compound, source, heat capacity [J/(mol K)]
"Cu (mean over temperature range, 273 to 373 K)", experimental, 25
"Al2O3 (corundum, 298 K)", experimental, 80
AgBr (293 K), experimental, 54
K (295 to 329 K), experimental, 31
Si3N4 (ceramic), experimental, 97
"PbCl2 (orthorhombic, 298 K)", experimental, 73
V2O5 (298 K), experimental, 131
Nd2O3, experimental, 111
Fe2N (298 K), experimental, 70
"Ti4AlN3 (ceramic, 298 K)", experimental, 150
"Cr23C6 (Fm-3m, D8_4 (listed as Cr4C), 298 K)", experimental, 628
"CuFeS2 (I-42d, chalcopyrite, 321 K)", experimental, 99
"Sr (fcc, 298 K)", experimental, 27
"U (orthorhombic, 298 K)", experimental, 28
"Co (hcp, 293 K)", experimental, 24
PbWO4 (298 K), experimental, 120